Values from experiment

When Cu9Al4 (polycrystal, γ, 500 mN load) is measured, the nanoindentation hardness is 7.4 GPa.
When Ta2O5 (film, ion-beam sputtered, 150 nm on fused silica) is measured, the nanoindentation hardness is 9.6 GPa.
Researchers measured Al2O3 (R-3c, sapphire, 60 mN load) and found that its nanoindentation hardness is 31 GPa.
Researchers measured Si (N-doped float-zone wafer, rough surface (Ra 103 nm), 5 mN load) and found that its nanoindentation hardness is 8.1 GPa.
Researchers measured Si ((111) face, at 100 uN load, tip radius 100 nm) and found that its nanoindentation hardness is 12 GPa.
Researchers measured Ca5(PO4)3OH (film, hydroxyapatite, nanocrystalline, (002) texture, on Ti blasted with 50 um grit) and found that its nanoindentation hardness is 15 GPa.
When TiN (film, fcc, sputtered film, 45 nm grains, 298 K) is measured, the nanoindentation hardness is 21 GPa.
When SiO2 (amorphous, film, pulsed magnetron sputtered) is measured, the nanoindentation hardness is 8 GPa.
When AlCrMoTaTiZrN6 (Fm-3m, film, NaCl type fcc) is measured, the nanoindentation hardness is 40 GPa.
When Ta (543.8 K) is measured, the nanoindentation hardness is 0.87 GPa.
Researchers measured Al2O3 (sapphire, unannealed, approximate) and found that its nanoindentation hardness is 28 GPa.
Researchers measured AlN (film, hexagonal (hcp-AlN), HiPIMS film sputtered at 5 mTorr, on substrate, 298 K) and found that its nanoindentation hardness is 15 GPa.
Researchers measured TiN (film, 1.0 um ion-beam-assisted film on high-speed steel, 20 g load) and found that its nanoindentation hardness is 20 GPa.
When SiC (F-43m, film, 3C, approximate, 50 nm peak indentation depth) is measured, the nanoindentation hardness is 25 GPa.
When SiO2 (P3221, (10-10) face, α-quartz, cube corner tip, 5000 uN load) is measured, the nanoindentation hardness is 15 GPa.
Researchers measured Cr (film) and found that its nanoindentation hardness is 6.7 GPa.
When Nb (film, PLD film on Pb substrate, largely amorphous by XRD) is measured, the nanoindentation hardness is 2.8 GPa.
When Bi0.95Gd0.05FeO3 (film, pseudo-cubic perovskite, polycrystalline film on Pt-buffered glass) is measured, the nanoindentation hardness is 7.5 GPa.